SmS (film, semiconducting film) was studied experimentally, and its unit cell equals a = 5.96 Å. As measured, BiI3 (trigonal layered) is found to have a unit cell of a = 7.525 Å, c = 20.703 Å. As measured, NaH (fcc) is found to have a unit cell of a = 4.879 Å. As measured, Cr2N (hexagonal close-packed, N superlattice, Cr-rich end of homogeneity range) is found to have a unit cell of a = 4.759 Å, c = 4.438 Å. As measured, ZrC0.6 (298 K) is found to have a unit cell of a = 4.68 Å. LaNi5H0.15 (P6/mmm) was studied experimentally, and its unit cell equals a = 5.025 Å, c = 3.988 Å. CuAlO2 (R-3m, delafossite) was studied experimentally, and its unit cell equals a = 2.86 Å, c = 16.95 Å. HoNi2B2C (I4/mmm, 298 K) was studied experimentally, and its unit cell equals c = 10.518 Å. As measured, TiO (monoclinic, vacancy-ordered superstructure, c unique axis) is found to have a unit cell of a = 5.855 Å, b = 9.34 Å, c = 4.142 Å. Ni(OH)Cl (C19 type, hexagonal 6-layer cell) was studied experimentally, and its unit cell equals a = 3.258 Å, c = 34.01 Å. As measured, PuP (Fm-3m, NaCl type) is found to have a unit cell of a = 5.663 Å. PdSn (B31) was studied experimentally, and its unit cell equals a = 6.13 Å, b = 3.87 Å, c = 6.32 Å.